BaTiO3 (P4mm, tetragonal, constant stress, [111]-poled engineered domains, 40 um domain size, along [111]) by measurement -> static permittivity 2185
MoS2 (2H, along c) by measurement -> static permittivity 6.28
(Pb0.5Ca0.5)0.98Nd0.02(Fe0.5Nb0.5)O3 (ceramic, microwave frequency) by measurement -> static permittivity 110
PbMg0.0833Nb0.1667Zr0.3525Ti0.3975O3 (ceramic) by measurement -> static permittivity 4731
Mg4Nb2O9 (corundum structure, microwave range) by measurement -> static permittivity 11
Ba3ZnTa2O9 (ceramic, at microwave frequency) by measurement -> static permittivity 28
C (Fd-3m, diamond, high-pressure diamond, at 1 MHz) by measurement -> static permittivity 5.7
ZrSiO4 (zircon, at 75 cm wavelength (400 MHz), in the basal plane) by measurement -> static permittivity 12.8
BaTiO3 (ceramic, 0.5 wt% Ho additive, at 1 kHz, 300 K) by measurement -> static permittivity 683
AlN (commercial packaging insulator) by measurement -> static permittivity 9
LaAlO3 (rhombohedral) by measurement -> static permittivity 21.9
BaSO4 (barite, at high radio frequency, along b) by measurement -> static permittivity 12.25
Bi2O3 (at 2 MHz, 298 K) by measurement -> static permittivity 18.2
LiNbO3 (128° Y-cut X-propagation SAW substrate) by measurement -> static permittivity 35
BaTi0.85Zr0.15O3 (ceramic, at 1 MHz, spark plasma sintered, nanograined (down to 75 nm), permittivity depressed by grain size) by measurement -> static permittivity 395
Ba21Nb16TiO63 (ceramic, microwave frequency) by measurement -> static permittivity 42.7
K0.475Na0.475Li0.05Nb0.92Ta0.05Sb0.03O3 (ceramic, clamped, along poling axis, with 0.4 wt% CeO2 and 0.4 wt% MnO2 added, along c) by measurement -> static permittivity 746
Ba2P2O7 (ceramic, δ, at microwave frequency) by measurement -> static permittivity 7
La6Mg4Nb2W2O24 (ceramic, A-site deficient perovskite, microwave frequency, 98% dense) by measurement -> static permittivity 25.8
KH2PO4 (tetragonal, small-signal, along c, 298 K) by measurement -> static permittivity 21
NiTa2O6 (ceramic, microwave frequency) by measurement -> static permittivity 25
BeO (ceramic, at 1 MHz, 99.5% purity) by measurement -> static permittivity 6.5
SrTiO3 (film, at 500 kHz, 320 nm layer-by-layer homoepitaxial film, maximum value, along [100], 40 K) by measurement -> static permittivity 1050
SrWO4 (I41/a, ceramic, scheelite, at microwave frequency) by measurement -> static permittivity 8.1
PbMg0.125Nb0.25Ti0.375Zr0.25O3 (ceramic, perovskite, eps33 at constant stress, along poling axis, small MnO2 and NiO additions) by measurement -> static permittivity 1300
Al2O3 (R-3c, sapphire, 10^4 to 9x10^9 Hz, along c, 973 K) by measurement -> static permittivity 13.18
Ca0.3Li0.2Nd0.3Dy0.1TiO3 (ceramic, microwave frequency) by measurement -> static permittivity 98
CuInSe2 (chalcopyrite, p-type) by measurement -> static permittivity 13
SiO2 (α-quartz, in the basal plane) by measurement -> static permittivity 4.53
Ba3MgTa2O9 (ceramic, microwave/millimetre-wave frequency) by measurement -> static permittivity 24
Ba0.946Ca0.054Ti0.9098Sn0.0902O3 (ceramic, rhombohedral-orthorhombic-tetragonal phase boundary, 298 K) by measurement -> static permittivity 5600
PbZrO3 (ceramic, 623 K) by measurement -> static permittivity 840